compound	unit cell (measured)
CuLa3SnSe7 (hexagonal)	a = 10.721 Å, c = 6.277 Å
PtAl (P213, FeSi type (B20))	a = 4.864 Å
LiCr0.03Mn0.97O2 (powder, monoclinic)	a = 5.438 Å, b = 2.808 Å, c = 5.386 Å
B (tetragonal, large cell related to α-AlB12)	a = 10.12 Å, c = 14.14 Å
PbFe(AsO4)(OH) (gabrielsonite)	a = 7.86 Å, b = 5.98 Å, c = 8.62 Å
Na16Al16Si24O80(H2O)16 (natrolite)	a = 18.3 Å, b = 18.63 Å, c = 6.57 Å
La0.6Y0.4TiO3 (powder, orthorhombic perovskite, 298 K)	a = 5.517 Å, b = 5.649 Å, c = 7.815 Å
KAlSiO4 (H2_8 type)	a = 5.17 Å, c = 8.67 Å